Values from experiment

| composition | refractive index, lab-measured |
|---|---|
| LiTaO3 (at 4000 nm, along c) | 2.03 |
| CaF2 (at 1400 nm, 293 K) | 1.4267 |
| Al2SiO5 (at 589 nm, sillimanite, average for natural mineral, middle principal value) | 1.659 |
| Pb5Ge3O11 (mean index) | 2.142 |
| SiC (at 488 nm, along c) | 2.7423 |
| CsBr (at 4000 nm) | 1.67 |
| K2PtCl4 (at 589 nm, in the basal plane) | 1.683 |
| MgAl2O4 (spinel, red light) | 1.712 |
| Mg3(PO4)2(H2O)8 (at 589 nm, bobierrite) | 1.52 |
| CaF2 (Fm-3m, at 650 nm, fluorite, 293 K) | 1.43 |
| SiO2 (amorphous, film, at 1550 nm) | 1.451 |
| PbF2 (film, at 550 nm, evaporated film, substrate at 30 C, packing density 0.91) | 1.75 |
| ZnS (at 10600 nm, grade ZnS(s)) | 2.2 |
| Mg2Al4Si5O18 (at 589 nm, β-cordierite (orthorhombic), Fe-free, least principal value) | 1.537 |
| Al2O3 (at 265 nm, in the basal plane, 293 K) | 1.8336 |
| LiInSe2 (at 650 nm, as-grown crystal, n_X, least principal value) | 2.3818 |
| NH4H2AsO4 (at 589 nm, in the basal plane) | 1.5777 |
| Cs2Ni(SO4)2(H2O)6 (at 589 nm, least principal value, 298 K) | 1.5087 |
| NaAl3(PO4)2(OH)4 (at 589 nm, brazilianite, monoclinic, least principal value) | 1.602 |
| ZnS (at 600 nm) | 2.36 |
| Na10Fe2Si8O24 (at 589 nm, hexagonal, along c) | 1.625 |
| (NH4)2Ca(HPO4)2(H2O)1 (at 589 nm, greatest principal value) | 1.552 |
| Na4MgV10O28(H2O)24 (P-1, at 589 nm, huemulite, least principal value) | 1.679 |
| BaZrSi3O9 (P-6c2, at 589 nm, bazirite, natural mineral, in the basal plane) | 1.679 |
| ZnS (P63mc, at 600 nm, wurtzite, in the basal plane) | 2.363 |
| Be3Al2Si6O18 (at 589 nm, beryl, natural crystal, in the basal plane) | 1.5719 |
| LiTaO3 (at 3390 nm, in the basal plane) | 2.06 |
| Al2O3 (R-3c, at 299792 nm, sapphire, at 1 THz) | 3.096 |
| BaZnF4 (at 530 nm, least principal value) | 1.499 |
| KNaCuSi4O10 (P-1, at 589 nm, litidionite, least principal value) | 1.548 |
| TiN0.4C0.6 (at 650 nm) | 1.95 |
| GeO2 (P42/mnm, at 589 nm, tetragonal, argutite, in the basal plane) | 1.99 |